{"formula": "Al (residual resistivity subtracted, 100 K)", "source": "measured", "resistivity [μΩ cm]": 0.47}
{"formula": "Ru (P63/mmc, hcp, 273 K)", "source": "measured", "resistivity [μΩ cm]": 6.7}
{"formula": "Am (300 K)", "source": "measured", "resistivity [μΩ cm]": 69}
{"formula": "Pt (conductivity, phonon-limited (ideal) part, 300 K)", "source": "measured", "resistivity [μΩ cm]": 10}
{"formula": "Al (electrical conductivity, 298 K)", "source": "measured", "resistivity [μΩ cm]": 2.5}
{"formula": "Ni (spectrographically standardized pure nickel, 1297.2 K)", "source": "measured", "resistivity [μΩ cm]": 50}
{"formula": "Fe0.717Al0.283 (16 wt% Al, quenched from 600 C)", "source": "measured", "resistivity [μΩ cm]": 153}
{"formula": "Pt (ideally pure element, intrinsic part, 150 K)", "source": "measured", "resistivity [μΩ cm]": 4.8}
{"formula": "TiN (film, 150 nm film on Si, sputtered at 500 C in 20% N2)", "source": "measured", "resistivity [μΩ cm]": 15}
{"formula": "Ag0.397Pd0.603 (60 wt% Pd, 298 K)", "source": "measured", "resistivity [μΩ cm]": 42}
{"formula": "TaSi2 (hexagonal)", "source": "measured", "resistivity [μΩ cm]": 46}
{"formula": "YBa2Cu3O7 (ab-plane, normal state, in the basal plane, 100 K)", "source": "measured", "resistivity [μΩ cm]": 35}